[measured] KNb8O14 (mean, inner O ligand, for Nb-O): bond length = 2.091 Å
[measured] Cs4(PO2NH)4(H2O)6 (P42/nmc, for P-N): bond length = 1.676 Å
[measured] Cs2B18O28 (P4122, powder, γ, mean, three-coordinated B, for B-O, 473.2 K): bond length = 1.356 Å
[measured] In (tetragonally distorted cubic close-packed, four closest neighbours, for In-In): bond length = 3.252 Å
[measured] BaTaO2N (Pm-3m, powder, cubic perovskite, mixed O/N site, six equal bonds, for Ta-(O,N)): bond length = 2.0562 Å
[measured] NiF2 (P42/mnm, rutile, two shorter bonds of distorted octahedron, for Ni-F): bond length = 1.986 Å
[measured] Ca4.5Si6O16(OH)(H2O)5 (normal 11 A tobermorite, MDO2 polytype, average over silicate tetrahedra, refined structure, for Si-O): bond length = 1.639 Å
[measured] Sn (β, tetragonal, for Sn-Sn, 298 K): bond length = 3.022 Å
[measured] Cs2O (anti-CdCl2 type, for Cs-O): bond length = 2.86 Å
[measured] (PNF2)4 (P21/c, monoclinic, mean, for P-F): bond length = 1.514 Å
[measured] TaS3 (P21/m, monoclinic, shortest of three S-S pairs, for S-S): bond length = 2.07 Å
[measured] Ca3Si6O15(H2O)7 (nekoite, average over Ca-O polyhedra, refined structure, for Ca-O): bond length = 2.38 Å
[measured] TaSe3 (P21/m, TaSe3 type, monoclinic, shortest Se-Se distance, SeV-SeVI, for Se-Se): bond length = 2.58 Å
[measured] CaPtSi (P213, LaIrSi type, for Pt-Si): bond length = 2.3 Å
[measured] BaNbO(IO3)5 (shortest bond of distorted NbO6 octahedron, for Nb-O): bond length = 1.733 Å
[measured] Li3N (hexagonal, shortest Li-N distance, Li with two N neighbours, for Li-N): bond length = 1.94 Å
[measured] ZrB2 (AlB2 type, for B-B): bond length = 1.83 Å
[measured] Ti3N1.3 (R-3m, powder, η, for Ti-N): bond length = 2.1 Å
[measured] KCl (Fm-3m, rocksalt, for K-Cl, 0 K): bond length = 3.12 Å
[measured] Am(IO3)3 (P21/c, Type I, average over iodate groups, for I-O): bond length = 1.797 Å
[measured] Y2O3 (cubic, Y on C2 site, middle bond, for Y-O): bond length = 2.278 Å
[measured] Tl2Mo6Se6 (P63/m, shortest Mo-Mo, for Mo-Mo): bond length = 2.663 Å
[measured] K (Im-3m, bcc, for K-K): bond length = 4.6 Å
[measured] AuI (P42/ncm, tetragonal, for Au-I): bond length = 2.62 Å